Experimental results

- Ca3Mg(SiO4)2 (merwinite, synthetic): unit cell (measured) a = 13.3 Å, b = 5.3 Å, c = 9.35 Å
- SiO2 (polycrystal, α-quartz, natural mineral in ore): unit cell (measured) a = 4.91 Å, c = 5.37 Å
- TmIr2 (Fd-3m, MgCu2 type (C15)): unit cell (measured) a = 7.48 Å
- Fe3(PO4)2(OH)2(H2O)4 (whitmoreite): unit cell (measured) a = 10 Å, b = 9.73 Å, c = 5.47 Å